Laboratory data

By experiment, one obtains for SiC (V-doped, 300 K) a thermal conductivity of 370 W/(m K).
By experiment, one obtains for Zn (pure, 173 K) a thermal conductivity of 114 W/(m K).
By experiment, one obtains for TiN (cubic (fcc)) a thermal conductivity of 29 W/(m K).
Measurements on Zn (373 K) yield a thermal conductivity of 102 W/(m K).
By experiment, one obtains for Al2O3 (R-3c, ceramic, α (corundum), 99.5% alumina grade, typical value, 293 K) a thermal conductivity of 35 W/(m K).
By experiment, one obtains for K a thermal conductivity of 99 W/(m K).
By experiment, one obtains for Al6Si2O13 (ceramic) a thermal conductivity of 3.5 W/(m K).
Measurements on Al2O3 (ceramic, 99.5% pure) yield a thermal conductivity of 32 W/(m K).
By experiment, one obtains for H2O (ice, 195 K) a thermal conductivity of 3.1 W/(m K).
By experiment, one obtains for Ti (α, 300 K) a thermal conductivity of 22 W/(m K).
Measurements on Fe (α, 800 K) yield a thermal conductivity of 43 W/(m K).
By experiment, one obtains for YAlO3 (Pnma, orthorhombic, undoped, 300 K) a thermal conductivity of 11 W/(m K).
Measurements on Ga (298 K) yield a thermal conductivity of 33 W/(m K).
Measurements on Al2O3 (ceramic, 99.5% purity, 1273 K) yield a thermal conductivity of 6 W/(m K).
By experiment, one obtains for SiC (ceramic, sintered, density 2.98 g/cm3, 293 K) a thermal conductivity of 104 W/(m K).
Measurements on SiO2 (amorphous, fused silica, mean over temperature range, 273 to 1273 K) yield a thermal conductivity of 2 W/(m K).
Measurements on Cd yield a thermal conductivity of 103 W/(m K).
Measurements on Cu yield a thermal conductivity of 414 W/(m K).
Measurements on PtSi (300 K) yield a thermal conductivity of 26 W/(m K).
By experiment, one obtains for V (bcc, 293 K) a thermal conductivity of 31 W/(m K).
Measurements on TiN (zero porosity, 293 K) yield a thermal conductivity of 19 W/(m K).
Measurements on AlN (ceramic) yield a thermal conductivity of 175 W/(m K).
Measurements on Bi0.88Ca0.06Pb0.06CuSeO (polycrystal, total, nominal composition, 873 K) yield a thermal conductivity of 0.5 W/(m K).
By experiment, one obtains for HfO2 (298 to 698 K) a thermal conductivity of 1.1 W/(m K).